Researchers measured ZnTe and found that its refractive index is 2.8.